Reported measurements

[experimental] Ti (alpha, for O, 923 to 1148 K): diffusion prefactor D0 = 0.41 cm²/s
[experimental] Ni0.5101Ga0.4899 (polycrystal, for Ga, 1083 to 1384 K): diffusion prefactor D0 = 0.0107 cm²/s
[experimental] CoO (self-diffusion in Co-deficient oxide scale at 0.2 atm O2, for Co, 1223 to 1573 K): diffusion prefactor D0 = 0.005 cm²/s
[experimental] Ag (polycrystal, for Ti, 1051 to 1220 K): diffusion prefactor D0 = 1.33 cm²/s
[experimental] Ti (Im-3m, polycrystal, β, high-energy term of two-exponential fit, for Ti, 1173 to 1813 K): diffusion prefactor D0 = 1.09 cm²/s
[experimental] Fe (γ (fcc), self-diffusion, for Fe): diffusion prefactor D0 = 0.4 cm²/s
[experimental] Ge (for Ge, 1023 to 1156 K): diffusion prefactor D0 = 32 cm²/s
[experimental] Fe0.8959Si0.1041 (for Si): diffusion prefactor D0 = 1.66 cm²/s
[experimental] Si (for Si): diffusion prefactor D0 = 20 cm²/s
[experimental] SnZn2O4 (for Zn): diffusion prefactor D0 = 37 cm²/s
[experimental] Fe2O3 (hematite, self-diffusion, for Fe, 1273 to 1490 K): diffusion prefactor D0 = 400000 cm²/s
[experimental] MgO (in Ar, for Mg): diffusion prefactor D0 = 0.000419 cm²/s
[experimental] ZnTe (0.1 atm Zn vapor, for Zn, 1033 to 1133 K): diffusion prefactor D0 = 2.34 cm²/s
[experimental] Fe0.889Si0.111 (for Fe, 1173 to 1373 K): diffusion prefactor D0 = 0.63 cm²/s
[experimental] Pb (Pb against 8.4-52.7 at.% Tl alloys, for Tl, 543 to 588 K): diffusion prefactor D0 = 1.03 cm²/s
[experimental] Si (for Bi, 1493 to 1653 K): diffusion prefactor D0 = 1030 cm²/s
[experimental] LiF (Fm-3m, NaCl type, for Li, 923 to 1073 K): diffusion prefactor D0 = 9 cm²/s
[experimental] Ta (for N, 633 to 933 K): diffusion prefactor D0 = 0.0123 cm²/s
[experimental] Fe0.9907Cr0.0093 (polycrystal, for Cr, 1223 to 1473 K): diffusion prefactor D0 = 1.3 cm²/s
[experimental] Fe (α (bcc), for Fe): diffusion prefactor D0 = 2 cm²/s
[experimental] Ti (P63/mmc, α, for H): diffusion prefactor D0 = 0.018 cm²/s
[experimental] Si (low dopant concentration, for As): diffusion prefactor D0 = 60 cm²/s
[experimental] In0.3Pb0.7 (polycrystal, for Ag, 403 to 523 K): diffusion prefactor D0 = 0.0065 cm²/s
[experimental] Pu (δ, interdiffusion, 3-9.1 at.% Al, for Al, 623 to 790 K): diffusion prefactor D0 = 0.000225 cm²/s